Experimental results

By experiment, one obtains for SbSeI a ferroelectric Curie temperature of 223 K.